| formula | magnetic order, experimental |
|---|---|
| EuZn2 | antiferromagnetic |
| SmCo4B (P6/mmm) | ferromagnetic |